Reported measurements

compound	Vickers hardness (lab-measured) [GPa]
Ti2AlC (polycrystal, 211 MAX phase, 10 N load, about 50 um grains)	2.8
Al2O3 (R-3c, corundum)	19
Fe72Cr8P13C7 (amorphous)	8.33
Al (Fm-3m, A1 (fcc))	0.167
Si3N4 (Fd-3m, γ, spinel)	35
SiC (SiC phase in silicon-infiltrated SiC)	26
ZrB2 (P6/mmm, C32)	22.5
WC ((0001) face, hexagonal)	22